Reported measurements

Ag3AsS3 (R3c, proustite, along c, 300 K) by measurement -> linear thermal expansion coefficient 12 10⁻⁶/K
Ge (approximate) by measurement -> linear thermal expansion coefficient 5.8 10⁻⁶/K